Measured properties

When H2Be2Ca3(PO4)4(H2O)4 (at 589 nm, greatest principal value) is measured, the refractive index is 1.6.

Researchers measured InP (at 1239 nm) and found that its refractive index is 3.2.

Researchers measured MgCO3(H2O)5 (at 589 nm, lansfordite, rounded) and found that its refractive index is 1.5.

Researchers measured KAlSi3O8 (at 589 nm, orthoclase (adularia), greatest principal value) and found that its refractive index is 1.5.

When NaAlSiO4 (at 589 nm, nepheline (hexagonal), in the basal plane) is measured, the refractive index is 1.5.

Researchers measured BaY2F8 (at 1000 nm, monoclinic, average over directions) and found that its refractive index is 1.5.

Researchers measured ZnCO3 (R-3c, at 589 nm, smithsonite, in the basal plane) and found that its refractive index is 1.8.

When CdSe (at 1529.5 nm, hexagonal, along c) is measured, the refractive index is 2.5.

When MoO3(H2O)2 (P21/c, at 589 nm, sidwillite, least principal value) is measured, the refractive index is 1.7.

Researchers measured FeSiO3 (at 589 nm, orthoferrosilite, least principal value) and found that its refractive index is 1.8.

When Be2(AsO4)(OH)(H2O)4 (at 589 nm, bearsite, least principal value) is measured, the refractive index is 1.5.

Researchers measured Mn (at 578 nm) and found that its refractive index is 2.6.